{"formula": "GaAs (neutral Ga vacancy, effective formation enthalpy (depends on As vapour pressure), for Ga)", "source": "measured", "vacancy formation energy [eV]": 3.3}
{"formula": "Pb (fcc)", "source": "measured", "vacancy formation energy [eV]": 0.5}
{"formula": "Au", "source": "measured", "vacancy formation energy [eV]": 0.94}
{"formula": "Cd (hexagonal)", "source": "measured", "vacancy formation energy [eV]": 0.42}
{"formula": "Ag0.854Zn0.146 (α, effective formation enthalpy, trapping model)", "source": "measured", "vacancy formation energy [eV]": 1.1}
{"formula": "Pt (Fm-3m, fcc, monovacancy, from mono- and divacancy analysis of self-diffusion)", "source": "measured", "vacancy formation energy [eV]": 1.5}
{"formula": "Au (fcc)", "source": "measured", "vacancy formation energy [eV]": 0.96}
{"formula": "In", "source": "measured", "vacancy formation energy [eV]": 0.48}